Values from experiment

[measured] LaOs2 (P63/mmc, C14): superconducting temperature = 5.9 K
[measured] La1.78Sr0.22CuO4: superconducting temperature = 27.5 K
[measured] BiNa (tetragonal): superconducting temperature = 2.25 K
[measured] (V0.93Mn0.07)3Si (Pm-3n, Cr3Si type): superconducting temperature = 15.5 K
[measured] La1.9Sr0.1CuO4 (film, zero resistance, 15 nm strained film on LaSrAlO3): superconducting temperature = 49.1 K
[measured] La2C3 (I-43d): superconducting temperature = 13.4 K
[measured] Bi2Sr2CaCu2O8 (Bi-2212, highest reported): superconducting temperature = 95 K
[measured] La1.8Sr0.2Cu0.99Cr0.01O4 (onset, oxygen content 4-y): superconducting temperature = 23 K